Values from experiment

Q: What diffusion prefactor D0 has been measured for Tl (polycrystal, α, for Au, in the basal plane, 383 to 533 K)?
A: 2e-05 cm²/s.

Task: give the experimental result for PbS (stoichiometric (n = p), sulfur vapour, for Pb, 773 to 1073 K).
Answer: diffusion prefactor D0 8.6e-05 cm²/s

Task: give the experimental result for Ti (β, for H, 1173 to 1473 K).
Answer: diffusion prefactor D0 0.0057 cm²/s

Task: give the experimental result for Fe (polycrystal, γ, for P, 1223 to 1473 K).
Answer: diffusion prefactor D0 0.01 cm²/s

Q: What diffusion prefactor D0 has been measured for Tl (Im-3m, bcc, for Tl)?
A: 0.7 cm²/s.

Q: What diffusion prefactor D0 has been measured for Fe0.98V0.02 (polycrystal, for V, 1273 to 1723 K)?
A: 3.92 cm²/s.

Q: What diffusion prefactor D0 has been measured for Ti (Im-3m, β (bcc), for N)?
A: 0.035 cm²/s.

Task: give the experimental result for Th0.98U0.02O2 (>95% dense, reactor irradiated, for I, 1290 to 1790 K).
Answer: diffusion prefactor D0 1.02e-07 cm²/s

Task: give the experimental result for Co90Fe10 (1081 K to Curie temperature, for Fe).
Answer: diffusion prefactor D0 0.68 cm²/s

Task: give the experimental result for ZnS (low-temperature branch, listed at 950 C, for Zn).
Answer: diffusion prefactor D0 0.0003 cm²/s

Q: What diffusion prefactor D0 has been measured for LiF (higher-temperature range, for Li, 833 to 1043 K)?
A: 2.3 cm²/s.

Q: What diffusion prefactor D0 has been measured for Fe (Im-3m, α, fully dense, for P, 1133 to 1173 K)?
A: 2.9 cm²/s.